Measured properties

Experiment gives Fe (298 K) a heat capacity of 24.97 J/(mol K). Experiment gives InAs (273.2 K) a heat capacity of 47.44 J/(mol K).